Some typical values of the band gap are 0 eV for EuPt4Ge12, 0 eV for YbAgGe, 2.1 eV for Tl4GeS4 and 0.17 eV for Tl2GeTe5.